Measured properties

According to lab measurements, Sc6Ni18Si11 has a unit cell of a = 17.95 Å, b = 12.22 Å, c = 8.03 Å.
According to lab measurements, Na3SbS4(H2O)9 (P213, cubic) has a unit cell of a = 11.96 Å.
In the laboratory, Y3Al5O12 (cubic, 300 K) shows a unit cell of a = 12.01 Å.
According to lab measurements, Fe2.35Si0.65O4 (powder, spinelloid V) has a unit cell of a = 5.85 Å, b = 8.83 Å, c = 8.32 Å.
According to lab measurements, Tl2SiS3 (triclinic) has a unit cell of b = 6.64 Å.
According to lab measurements, LiCrO2 (R-3m, CsCl2I type) has a unit cell of a = 2.9 Å, c = 14.44 Å.
According to lab measurements, Al7C3N3 has a unit cell of a = 3.23 Å.
In the laboratory, Sm2Pd3Ge5 (powder, U2Co3Si5 type) shows a unit cell of a = 10.12 Å, b = 12 Å, c = 6.09 Å.
In the laboratory, CaAu0.8Ga3.2 (I4/mmm, CaZn2Al2 type) shows a unit cell of a = 4.18 Å, c = 11.38 Å.
In the laboratory, Lu (P63/mmc, A3 (hP2), 293 K) shows a unit cell of a = 3.5 Å, c = 5.55 Å.
In the laboratory, LaCaGa3O7 (P-421m, powder, gehlenite type) shows a unit cell of a = 7.94 Å, c = 5.28 Å.
According to lab measurements, Al9N7O3 (27R) has a unit cell of a = 3.06 Å.
According to lab measurements, Fe3Ga1.6As0.4 (ordered hexagonal) has a unit cell of a = 8.13 Å, c = 5.01 Å.
According to lab measurements, ScPO4(H2O)2 (orthorhombic) has a unit cell of a = 5.43 Å, b = 10.25 Å, c = 8.94 Å.
In the laboratory, SrLaCoO4 (I4/mmm, K2NiF4 type) shows a unit cell of a = 3.8 Å, c = 12.5 Å.
In the laboratory, BiTeBr (CdI2 type (C6)) shows a unit cell of c = 6.48 Å.
According to lab measurements, Y2HfS5 (orthorhombic) has a unit cell of a = 11.46 Å, b = 7.22 Å, c = 7.72 Å.
According to lab measurements, Ba2SrIn2O6 (I4/mmm, La2SrCu2O6 type) has a unit cell of a = 4.17 Å, c = 21.29 Å.
According to lab measurements, Nd (P63/mmc, dhcp, 298 K) has a unit cell of a = 3.66 Å, c = 11.8 Å.
In the laboratory, Al8Mn4U (I4/mmm, powder, Mn12Th type, 300 K) shows a unit cell of a = 8.85 Å, c = 5.1 Å.
In the laboratory, DyS (Fm-3m, NaCl type, 298 K) shows a unit cell of a = 5.49 Å.
According to lab measurements, CdTe (F-43m, zincblende) has a unit cell of a = 6.46 Å.
In the laboratory, N (Pa-3, α, low-temperature solid) shows a unit cell of a = 5.66 Å.
In the laboratory, PbZrS3 (orthorhombic) shows a unit cell of a = 9.01 Å, b = 3.77 Å, c = 13.92 Å.